Measurements on Nb2AlC yield a linear thermal expansion coefficient of 8.7 10⁻⁶/K. By experiment, one obtains for Mn3.3Ga0.49Cu0.21N (Pm-3m, cubic antiperovskite, negative expansion region, below 120 K) a linear thermal expansion coefficient of -22.8 10⁻⁶/K. By experiment, one obtains for U (orthorhombic, along c, 200 K) a linear thermal expansion coefficient of 17 10⁻⁶/K. By experiment, one obtains for Se (trigonal, average over directions) a linear thermal expansion coefficient of 36.9 10⁻⁶/K. Measurements on P (293 K) yield a linear thermal expansion coefficient of 125 10⁻⁶/K. Measurements on Ir (Fm-3m, fcc, 293 to 373 K) yield a linear thermal expansion coefficient of 6.8 10⁻⁶/K. By experiment, one obtains for Al2O3 (ceramic, 99% alumina, 300 to 600 K) a linear thermal expansion coefficient of 9 10⁻⁶/K. By experiment, one obtains for BeO (ceramic, 99.5% BeO, 473 to 773 K) a linear thermal expansion coefficient of 9 10⁻⁶/K. By experiment, one obtains for Ag (298 to 373 K) a linear thermal expansion coefficient of 19.6 10⁻⁶/K. Measurements on CoAl2O4 (298 to 773 K) yield a linear thermal expansion coefficient of 8 10⁻⁶/K. By experiment, one obtains for NiCr2O4 (spinel, mean value) a linear thermal expansion coefficient of 7.3 10⁻⁶/K. Measurements on TiB2 (hexagonal) yield a linear thermal expansion coefficient of 7.8 10⁻⁶/K. By experiment, one obtains for Cd (293 to 373 K) a linear thermal expansion coefficient of 31.8 10⁻⁶/K. Measurements on Pd (Fm-3m, fcc (A1)) yield a linear thermal expansion coefficient of 10.64 10⁻⁶/K. By experiment, one obtains for BaZr0.8Y0.2O3 (ceramic, cubic perovskite, ambient or dry air, oxygen-deficient (3-delta), 373 to 1073 K) a linear thermal expansion coefficient of 8 10⁻⁶/K. Measurements on Si3N4 (fiber) yield a linear thermal expansion coefficient of 3 10⁻⁶/K.